Consider lanthanum chromium oxide (LaCrO3), which has a band gap of approximately 3.21 eV. For Sc3CoC4, the band gap is zero.